| formula | Vickers hardness [kgf/mm²], measured |
|---|---|
| V3N (microhardness, approximate) | 1900 |
| Cd (film, electrodeposited coating, typical value) | 80 |
| Ta (polycrystal, 99.96% purity, vacuum-recrystallized) | 80 |
| Al2SiO4F2 (topaz) | 1200 |
| CeC2 (polycrystal, arc-melted, 50-300 g load, under oil) | 100 |
| Mg91Y5Mn4 (amorphous, melt-spun ribbon) | 140 |
| SiO2 ((1010) face, 10 um diagonal, polished face) | 1300 |
| U (polycrystal, alpha, approximate; cast, gamma extruded, or alpha rolled and annealed, 298 K) | 220 |
| Al0.5814Ti0.3067Cr0.112N (film, fcc solid solution, arc ion plated film, droplet-free area) | 2650 |
| ZnSiP2 (chalcopyrite, microhardness, load 0.2-0.5 N) | 1160 |
| GdB66 (polycrystal, 200 g load) | 3660 |
| W (polycrystal, 300 g load, electron beam melted) | 374 |
| HfC | 2000 |
| TiN (load 0.05 kgf) | 2450 |
| Pt2FeNi (P4/mmm, ferronickelplatinum, 50 g load) | 481 |
| Pt (99.99% pure, vacuum annealed 3 h at 1300 C, 873 K) | 47 |
| SiC (ceramic, HV1, hot-pressed) | 3500 |
| Mn28Zn19Fe106O206 (ceramic, hot-pressed) | 650 |
| ZrB2 (highest reported value, mostly sintered specimens) | 2300 |
| MoC (100 g load) | 1100 |
| MoS2 (molybdenite, natural mineral, 100 g load, perpendicular to cleavage) | 17 |
| Pt0.798Ir0.202 (annealed; 20% Ir, taken as weight percent) | 200 |
| Si3N4 (ceramic, hot pressed) | 2000 |
| LiF (Fm-3m, rock-salt) | 119 |